MgY₆Si₂S₁₄ has a bandgap of approximately 2.26 eV. CeIrSi₃ is a metallic conductor, and has no bandgap.